Reported measurements

formula	shear modulus (measured) [GPa]
CsCdF3 (Pm-3m, cubic perovskite, Hill average of single-crystal elastic constants, 298 K)	28.04
Cu (maximum over directions, along [100])	75.51
Ag (minimum over crystal directions, 298 K)	19.3
Al (120 K)	28.6
CaCO3 (Pnma, aragonite)	38.8
Gd (298 K)	23
B4C (ceramic, hot-pressed, 99.6% dense)	188
Al	26.2
Fe (Im-3m, bcc, along [110], 298 K)	66
Zn (polycrystal, hcp)	39.4
(Mg0.92Fe0.075)2SiO4 (olivine, Hill average of single-crystal constants, 298 K)	78.95
Te (polycrystal, 298 K)	16.7
Cu3AsS4 (298 K)	47.5
KAlSi3O8 (orthoclase, natural mineral)	24.4
KMnF3 (Pm-3m, cubic perovskite, Hill average of single-crystal elastic constants, 298 K)	30.96
W (polycrystal, annealed, commercial purity)	161